Measured properties

K2WO4 (monoclinic) | lab-measured | unit cell a = 12.39 Å, b = 6.11 Å, c = 7.56 Å
KF | lab-measured | unit cell a = 5.35 Å
Ag2S (argentite, cubic, form II, 462 K) | lab-measured | unit cell a = 4.87 Å
Tm (P63/mmc, hcp, along c) | lab-measured | unit cell c = 5.55 Å
TiO2 (I41/amd, anatase, bulk) | lab-measured | unit cell c = 9.51 Å
GdNiB4 (I4/mmm, 298 K) | lab-measured | unit cell a = 7.58 Å, c = 8.56 Å
HoBa2Cu3O7 (orthorhombic) | lab-measured | unit cell a = 3.85 Å, b = 3.88 Å, c = 11.64 Å
Cu2Se (R-3m, α, hexagonal axes, structure disputed) | lab-measured | unit cell a = 4.12 Å, c = 20.45 Å
Y2Co17 (hexagonal) | lab-measured | unit cell a = 8.34 Å, c = 8.12 Å
Al2(OH)3(PO4)(H2O) (senegalite) | lab-measured | unit cell a = 7.67 Å, b = 9.71 Å, c = 7.63 Å
LaPO4 (monazite type, P21/n) | lab-measured | unit cell a = 6.83 Å, b = 7.05 Å, c = 6.48 Å
EuHo2S4 (CaFe2O4 type) | lab-measured | unit cell b = 14.23 Å
KCN (cubic) | lab-measured | unit cell a = 6.55 Å
Mn5Ge3 (polycrystal) | lab-measured | unit cell a = 7.17 Å, c = 5.04 Å
MgFe2O4 (Fd-3m, spinel) | lab-measured | unit cell a = 8.39 Å
MnO (powder, doubled pseudo-cubic antiferromagnetic supercell, 80 K) | lab-measured | unit cell a = 8.85 Å
Sr0.5Ba0.5Nb2O6 (film, film on MgO, with SrNb2O5 interlayer) | lab-measured | unit cell c = 3.96 Å
Cu2MnSnS4 (tetragonal) | lab-measured | unit cell a = 5.55 Å
K2Fe2(SO4)3 (P213, langbeinite) | lab-measured | unit cell a = 10.01 Å
Na14CaMgTi4(Si2O7)2(PO4)4O4F2 (quadruphite) | lab-measured | unit cell c = 20.34 Å
Nb3O7F (orthorhombic) | lab-measured | unit cell a = 20.67 Å, b = 3.83 Å, c = 3.93 Å
(S8)2SnI4 (orthorhombic) | lab-measured | unit cell a = 20.89 Å, b = 21.81 Å, c = 11.4 Å
Bi4Ti3O12 | lab-measured | unit cell a = 5.41 Å, b = 5.44 Å, c = 32.84 Å
Nd(OH)3 (P63/m, Y(OH)3 type) | lab-measured | unit cell a = 6.42 Å, c = 3.74 Å